Reported measurements

compound	work function (measured) [eV]
Pt (typical value)	5.7
Ag (mean of literature values)	4.7
Hf (Richardson plot value with fitted A)	3.5
ZrO2 (2000 K)	3.9
Os (P63/mmc, polycrystal, hcp)	5.3
AgBr	3.9
W ((233) face)	4.4
GeO2 (rutile)	5.5
Bi2Se3	5.4
RuO2	4.9
W (approximate value, surface cleanliness uncertain)	4.5
Ta (clean surface in vacuum)	4.3